{"formula": "NiFe0.25Cr1.75O4 (polycrystal, spinel, octahedral B site, average field, for Ni)", "source": "experimental", "hyperfine field [kOe]": 20}